- LiCl (89 to 194 K): volume thermal expansion coefficient (experimental) 100 10⁻⁶/K
- Mg3Al2Si3O12 (Ia-3d, garnet, synthetic, 298 to 973 K): volume thermal expansion coefficient (experimental) 31.5 10⁻⁶/K
- Al2O3 (corundum, 1000 K): volume thermal expansion coefficient (experimental) 27.3 10⁻⁶/K
- Cu: volume thermal expansion coefficient (experimental) 52.2 10⁻⁶/K